| formula | saturation moment per atom [μB], experimental |
|---|---|
| Ni0.7Fe2.3O4 (Fd-3m, spinel, 10 K) | 0.396 |
| Ni2MnGa (bulk samples) | 1 |
| Pd0.9571Ni0.0429 | 0.1 |
| Ce3Fe25.0Cr4.0H5.4 (C2/m, powder, 4.2 K) | 1.03 |